Q: What refractive index has been measured for Si (at 850 nm)?
A: 3.6.

Task: give the experimental result for Al0.75Ga0.25As (film, at 1550 nm).
Answer: refractive index 3

Q: What refractive index has been measured for CaFeSi2O6 (at 589 nm, hedenbergite, greatest principal value)?
A: 1.8.

Task: give the experimental result for Na6K2Si6Al6O24(SO4)(H2O)2 (P63, at 589 nm, pitiglianoite, in the basal plane).
Answer: refractive index 1.5